Lithium aluminum nitride (Li3AlN2) is characterized by a band gap of 4.4 eV. The band gap of tantalum nitride is 0 eV, as it is metallic.